Fe0.025Pd0.975 | lab-measured | Curie temperature 90 K
Al0.09Fe1.91O3 (ε) | lab-measured | Curie temperature 490 K
Ni2MnGa (L21) | lab-measured | Curie temperature 374 K
SmCo1.4Ni3.6 | lab-measured | Curie temperature 234 K
ErFe2H3.94 | lab-measured | Curie temperature 275 K
Fe0.6Co0.4Ti | lab-measured | Curie temperature 57 K
Mn0.33TaS2 (P6322) | lab-measured | Curie temperature 80 K
Sr2CrOsO6 (double perovskite, ferrimagnetic, approximate) | lab-measured | Curie temperature 725 K
Fe1.85Mn1.15Si (approximate, extrapolated hyperfine field) | lab-measured | Curie temperature 175 K
Cr3As2 (tetragonal) | lab-measured | Curie temperature 213 K
NiI2(H2O)6 (P-3m1, ordered state with net moment along c, order type not established) | lab-measured | Curie temperature 0.2 K
Ba3Co2Fe24O41 (ferroxplana) | lab-measured | Curie temperature 683 K
Mn5Ge3 | lab-measured | Curie temperature 300 K
Dy (antiferromagnetic order above Tc) | lab-measured | Curie temperature 87 K
Gd3Fe5O12 (garnet, ferrimagnetic Néel temperature) | lab-measured | Curie temperature 564 K
Ni45Co5Mn25Ga25 (austenite, nominal composition) | lab-measured | Curie temperature 444 K
HgCr2Se4 | lab-measured | Curie temperature 106 K
V0.2Cr0.6Mn0.2Te | lab-measured | Curie temperature 320 K
Y1.2Lu0.5Sm0.4Ca0.9Ge0.9Fe4.1O12 (Ia-3d, film, garnet) | lab-measured | Curie temperature 473 K
NiSiF6(H2O)6 | lab-measured | Curie temperature 0.15 K
CeAl0.9Si1.1 | lab-measured | Curie temperature 11 K
NdN (ceramic) | lab-measured | Curie temperature 28 K
Rh2FeSb (tetragonally distorted cubic) | lab-measured | Curie temperature 510 K
Gd (α) | lab-measured | Curie temperature 293 K